FeSi
Bandgap: 0.06 eV

Fe₃Si₅Y₂
Bandgap: 0 eV